According to lab measurements, NaBeSi3O7(OH) (C2/c, at 589 nm, eudidymite, greatest principal value) has a refractive index of 1.549.

In the laboratory, BaCO3 (at 589 nm, witherite, greatest principal value) shows a refractive index of 1.677.

In the laboratory, Fe2.25Mg0.75Si4O10(OH)2 (at 589 nm, minnesotaite, middle principal value) shows a refractive index of 1.612.

According to lab measurements, CaV2O2(PO4)2(H2O)5 (at 589 nm, sincosite, approximate, relatively unaltered material, in the basal plane) has a refractive index of 1.68.

In the laboratory, SiO2 (at 546 nm, quartz, in the basal plane, 73 K) shows a refractive index of 1.5478.

In the laboratory, Ca5(PO4)3F (at 589 nm, apatite, mean of highest and lowest indices) shows a refractive index of 1.64.

According to lab measurements, Sm2Si2O7 (at 589 nm, least principal value) has a refractive index of 1.765.

According to lab measurements, SnSe (long-wavelength limit, n infinity) has a refractive index of 3.595.

According to lab measurements, NaFePO4 (at 589 nm, maricite, greatest principal value) has a refractive index of 1.698.

In the laboratory, NaAl11O17 (β-Al2O3 type, least principal value) shows a refractive index of 1.635.

According to lab measurements, AlPO4(H2O)2 (at 589 nm, variscite, mean index) has a refractive index of 1.56.

In the laboratory, SiO (film, at 2500 nm, indicative, varies with preparation) shows a refractive index of 1.83.

In the laboratory, Sb2S3 (Pnma, at 589 nm, stibnite, smaller of two measured principal indices) shows a refractive index of 4.49.

According to lab measurements, MgCO3 (at 589 nm, magnesite, greatest principal value) has a refractive index of 1.717.

According to lab measurements, BaMgF4 (at 530 nm, along a) has a refractive index of 1.467.

In the laboratory, CuSeO3(H2O)2 (at 589 nm, chalcomenite, nearly uniaxial, small 2V, least principal value) shows a refractive index of 1.712.

According to lab measurements, CaAl2(Al2Si2O10)(OH)2 (C2/c, at 589 nm, margarite, least principal value) has a refractive index of 1.635.

According to lab measurements, Ca(UO2)2V2O8(H2O)4 (at 589 nm, tyuyamunite, least principal value) has a refractive index of 1.77.

In the laboratory, CaCO3 (Pnma, at 589.3 nm, aragonite, least principal value, 293 K) shows a refractive index of 1.5309.

In the laboratory, ZrO2 (film, within transparency range) shows a refractive index of 2.

According to lab measurements, NaCa2Al5Si5O20(H2O)6 (at 589 nm, thomsonite, middle principal value) has a refractive index of 1.513.

According to lab measurements, NaAlSiO4 (at 589 nm, nephelite, in the basal plane) has a refractive index of 1.542.

According to lab measurements, GdF3 (at 589 nm, least principal value) has a refractive index of 1.567.

In the laboratory, AsI3(S8)3 (at 589 nm, along c) shows a refractive index of 1.8636.